Reported measurements

| composition | superconducting temperature [K], experimental |
|---|---|
| Na2CsC60 (fcc, sample 2 of 2, same nominal composition) | 14 |
| Nb0.75Zr0.25 | 10.9 |